When Ca2MgSi2O7 (akermanite, congruent) is measured, the melting point is 1450 °C.
When KClO3 is measured, the melting point is 360 °C.
Researchers measured CrCl3 (approximate) and found that its melting point is 1150 °C.
Researchers measured As2O3 (claudetite) and found that its melting point is 312 °C.
Researchers measured Al3Sc (Pm-3m, L12, incongruent) and found that its melting point is 1320 °C.
Researchers measured Mg4Nb2O9 (approximate) and found that its melting point is 1480 °C.
Researchers measured U (γ, bcc) and found that its melting point is 1140 °C.
When NaCl is measured, the melting point is 804 °C.
When Tl3SnSe4 (incongruent) is measured, the melting point is 360 °C.
Researchers measured Yb2Si2O7 (keiviite, monoclinic) and found that its melting point is 1780 °C.
Researchers measured Sn (tetragonal (white tin)) and found that its melting point is 232 °C.
When MoO3 (partial decomposition and sublimation from 646 C) is measured, the melting point is 795 °C.